Reported measurements

- BaBe2Si2O7 (barylite, orthorhombic, axes in Pnma setting): unit cell (measured) a = 9.82 Å, b = 11.67 Å, c = 4.69 Å
- Be (Im-3m, β, bcc, phase stable above 1270 C): unit cell (measured) a = 2.551 Å
- PdCu3 (tetragonal): unit cell (measured) a = 3.71 Å, c = 25.655 Å
- MnCu1.5Ge0.5 (P63/mmc, MgZn2 type): unit cell (measured) a = 4.929 Å, c = 7.864 Å
- Ca3Fe2Ge3O12 (Ia-3d, garnet): unit cell (measured) a = 12.325 Å
- SnS2 (hexagonal): unit cell (measured) a = 3.646 Å, c = 5.88 Å
- BaCdSnSe4 (orthorhombic): unit cell (measured) a = 22.381 Å, b = 22.711 Å, c = 13.588 Å
- PrHg2 (P-3m1, CeCd2 type): unit cell (measured) a = 4.918 Å, c = 3.539 Å
- Pr (P63/mmc, α, hcp, approximate, 291 K): unit cell (measured) a = 3.65 Å
- YSI (hexagonal): unit cell (measured) a = 10.64 Å, c = 4.16 Å
- Sr (α fcc): unit cell (measured) a = 6.087 Å
- MnFe2O4 (Fd-3m, spinel): unit cell (measured) a = 8.57 Å